Reported measurements

composition	core-level binding energy (measured) [eV]
Nb (4p3/2, for Nb)	30.8
MoSi2 (Mo 3d5/2, for Mo)	227.68
BaTiO3 (film, 2p3/2, sol-gel film annealed at 80 C, hexagonal nanocrystals in amorphous phase, for Ti)	457.53
NH4ReO4 (4f7/2, for Re)	46
Zr (3s, for Zr)	430.3
Er (4d3/2, for Er)	177
CuO (Cu 2p1/2, for Cu)	953.5
Mo (3p3/2, for Mo)	394
Nd (O2,3, for Nd)	22
Mg (2p3/2, relative to vacuum level (work function added), for Mg)	52.9
Al (2p3/2, for Al)	72.87
KI (2s1/2, relative to conduction band bottom, for K)	380.7
Co(NO3)2(H2O)6 (2p3/2, for Co)	782.2
C3N4 (powder, graphitic (g-CN, heptazine-based), C 1s, sp2 C in N-C=N, for C)	287.8
Ca5(PO4)3OH (powder, hydroxyapatite, 2p1/2, Gd3+ and Pr3+ doped, for P)	134
Pa (5d3/2, for Pa)	94
Sn (4d5/2, for Sn)	23.68
Cu2ZnSnS4 (2p1/2, for S)	162.7
LiF (film, 1s, component of mixed surface layer on Li, LiPF6 electrolyte, for F)	685.3
NaCl (2p3/2, for Cl)	199.3
Sc (L2, for Sc)	407
LaCoO3 (La 3d5/2, for La)	833.2
Tb (5p1/2, for Tb)	28.7
TiO2 (Ti 2p1/2, under alkyl phosphate monolayer, aliphatic C 1s at 285.0 eV, for Ti)	464.4